As measured, GaAs (F-43m, zincblende, undoped, high-resistivity, 298 K) is found to have an electronic permittivity of 10.9.
AgBr (low temperature) was studied experimentally, and its electronic permittivity equals 4.68.
Al2O3 (corundum, at optical frequencies, in the basal plane) was studied experimentally, and its electronic permittivity equals 3.14.
As measured, AlAs is found to have an electronic permittivity of 8.5.
As measured, Na0.52Ca0.48Al1.48Si2.52O8 (plagioclase, at optical frequencies, natural sample) is found to have an electronic permittivity of 2.43.
As measured, CdS (P63mc, wurtzite, along c) is found to have an electronic permittivity of 5.32.
Bi2S3 (orthorhombic) was studied experimentally, and its electronic permittivity equals 10.9.
As measured, ZnO (from n squared) is found to have an electronic permittivity of 4.